Experiment gives RbI an elastic constant C44 of 2.9 GPa.
Experiments find that GaAs has an elastic constant C44 of 60 GPa.
Experiments find that CaO (Fm-3m, rock-salt, 300 K) has an elastic constant C44 of 76 GPa.
Experiments find that ZnSe (cubic, 298 K) has an elastic constant C44 of 41 GPa.
Experiment gives Mg0.76Fe0.24O (ferropericlase) an elastic constant C44 of 123 GPa.
Experiment gives AlPO4 (berlinite, approximately constant field) an elastic constant C44 of 43 GPa.
Experiments find that Pb (296 K) has an elastic constant C44 of 15 GPa.
Experiments find that HgIn2Te4 (I-42m, defect stannite, 77 K) has an elastic constant C44 of 21 GPa.